LaAlO3 has a wider gap (5.6 eV) than KLaGeS4 (3.4 eV).